compound	Schottky barrier for holes (experimental) [eV]
SiC (F-43m, 3C, p-type, with Au, 300 K)	1.1
SiC (P63mc, (0001) face, 6H, p-type, with Au)	1.4
Si (p-type, with Pb)	0.56
C (Fd-3m, diamond, hydrogen-terminated surface, with Al)	0.85
Si (p-type, chemically prepared surface, with Au, 300 K)	0.25
InP ((001) face, p-type, laterally homogeneous contact, from barrier versus ideality factor, with Au)	0.79
Si (p-type, with Zn)	0.5
C (Fd-3m, (001) face, diamond, hydrogen-terminated surface, with Zn)	0.92
Ge (p-type, sputtered, annealed at 350 C, 1 nm Ti-Ge-N interlayer, with TiN)	0.5
GaAs (thick diode, with Au)	0.42
GaP (Fermi level above valence maximum at interface, from Schottky barrier data, with Au)	0.94
Si (p-type, with Ag)	0.55